Reported measurements

- Pr(OH)SO4: unit cell (measured) a = 4.488 Å, b = 12.495 Å, c = 7.091 Å
- LiCdCrF6 (P-31c, LiCaAlF6 type): unit cell (measured) a = 5.086 Å, c = 9.495 Å
- AgCe3SiS7 (hexagonal): unit cell (measured) a = 10.3 Å, c = 5.76 Å
- Mn15Si26 (I-42d, 298 K): unit cell (measured) c = 65.44 Å